Experimental results

Si (polycrystal, substitutional dopant, for B) was studied experimentally, and its activation energy of diffusion equals 356.2 kJ/mol. Al (chemical diffusion, 0-0.215 at.% Cu, for Cu, 778 to 908 K) was studied experimentally, and its activation energy of diffusion equals 130.29 kJ/mol. As measured, FeTi (polycrystal, for Fe, 1123 to 1373 K) is found to have an activation energy of diffusion of 239.5 kJ/mol. As measured, CaTiSiO5 (titanite, for He) is found to have an activation energy of diffusion of 186 kJ/mol. As measured, W (Im-3m, bcc, for N) is found to have an activation energy of diffusion of 118.8 kJ/mol. As measured, Al (interdiffusion, 0-0.5 at.% Si, for Si, 753 to 893 K) is found to have an activation energy of diffusion of 136.1 kJ/mol. As measured, Si (for Na, 800 to 1100 K) is found to have an activation energy of diffusion of 69 kJ/mol. La (polycrystal, γ, for Ce, 1139 to 1170 K) was studied experimentally, and its activation energy of diffusion equals 104.7 kJ/mol.